Reported measurements

formula, source, refractive index
SiO2 (at 60 nm), experimental, 0.79
"Zr (polycrystal, at 563.18 nm)", experimental, 1.9
"CuFe6(PO4)4(OH)8(H2O)4 (at 589 nm, chalcosiderite, least principal value)", experimental, 1.8
"Mn2SiO4 (Pnma, at 589 nm, tephroite, middle principal value)", experimental, 1.8
"Na2SO4 (at 589 nm, polymorph other than thenardite, middle principal value)", experimental, 1.5
"Pb(UO2)2(PO4)2(H2O)8 (at 589 nm, in the basal plane)", experimental, 1.6
"(NH4)2S2O8 (P21/c, at 589 nm, greatest principal value)", experimental, 1.6
"Mg0.94Fe0.06SiO3 (Pbca, at 589 nm, enstatite, natural crystal with minor Al, Cr, Ni, greatest principal value)", experimental, 1.7